Reported measurements

Experiments find that PdSi (film, furnace-grown from metal on Si) has a resistivity of 20 μΩ cm.